Reported measurements

Be3Al2Si6O18 (at 22000 nm, beryl, natural crystal, Nerchinsk, in the basal plane) was studied experimentally, and its reflectance equals 35.7 %.

Ni (at 589 nm, synthetic material) was studied experimentally, and its reflectance equals 64.2 %.

Ag (film, at 600 nm, fresh vacuum-evaporated surface) was studied experimentally, and its reflectance equals 98.1 %.

CuFeSe2 (Pm-3m, at 640 nm, eskebornite, R2, maximum polarisation) was studied experimentally, and its reflectance equals 36.4 %.

As measured, Ni (at 550 nm, fcc) is found to have a reflectance of 64 %.

As measured, HgTe (at 83100 nm, reststrahlen peak maximum, 298 K) is found to have a reflectance of 89 %.

As measured, Mo (at 563.5 nm) is found to have a reflectance of 56.2 %.

Te (P3121, at 460 nm, trigonal, in the basal plane) was studied experimentally, and its reflectance equals 59.4 %.

As measured, Al (at 546 nm) is found to have a reflectance of 91.6 %.

CuFeSe2 (at 470 nm, eskebornite, R'e, apparent extraordinary ray, may be oblique to c, along c) was studied experimentally, and its reflectance equals 20.4 %.

FeS2 (Pa-3, at 700 nm, pyrite) was studied experimentally, and its reflectance equals 57 %.

Ni (film, at 15000 nm, normal incidence, mirror coating) was studied experimentally, and its reflectance equals 97 %.

Cu5FeS4 (Pbca, at 640 nm, bornite) was studied experimentally, and its reflectance equals 28.6 %.

TlBr (at 63000 nm, residual-ray band) was studied experimentally, and its reflectance equals 5.5 %.

As measured, FeTe2 (at 540 nm, frohbergite) is found to have a reflectance of 45.3 %.

As measured, HgS (cinnabar, visible light) is found to have a reflectance of 28 %.

As measured, Pt (at 413 nm, 300 K) is found to have a reflectance of 61 %.

As measured, Ag2SnFeS4 (at 580 nm, hocartite, in the basal plane) is found to have a reflectance of 24 %.

TiVO3(OH) (P21/c, at 470 nm, tivanite) was studied experimentally, and its reflectance equals 16.8 %.

SbAs (R-3m, at 700 nm, stibarsen, R1 of bireflectance pair, polished section) was studied experimentally, and its reflectance equals 59.6 %.

As measured, Au0.354Ag0.646 (at 470 nm, 500 fine) is found to have a reflectance of 81.5 %.

PdBi (at 640 nm, sobolevskite, R2, higher reflectance of anisotropic grain) was studied experimentally, and its reflectance equals 65 %.

Cu6TlSe4 (at 580 nm, sabatierite, R2 of anisotropic section) was studied experimentally, and its reflectance equals 28.4 %.

As measured, Au (red light, exact wavelength not stated; polished surface) is found to have a reflectance of 88.2 %.

As (at 589 nm, native arsenic, greater principal reflectance Rg, polished section) was studied experimentally, and its reflectance equals 52.8 %.

As measured, V (at 570 nm, 15° incidence, highly polished, 298 K) is found to have a reflectance of 57.7 %.

As measured, Rh (film, at 10000 nm, freshly evaporated opaque film) is found to have a reflectance of 97.6 %.

As measured, Cu7Te5 (rickardite, mean, green light, in air) is found to have a reflectance of 25 %.

Ir0.9Os0.1 (at 582 nm, cubic, natural osmiridium, 10% Os) was studied experimentally, and its reflectance equals 78.4 %.

NiAs (at 370 nm, nickeline, unpolarised light, mean of many measurements, polished natural mineral) was studied experimentally, and its reflectance equals 43.7 %.

As measured, ZnCr2S4 (Fd-3m, at 440 nm, kalininite, spinel, natural mineral with minor Cu, V and Sb) is found to have a reflectance of 34.4 %.

Ti (at 193 nm) was studied experimentally, and its reflectance equals 22.7 %.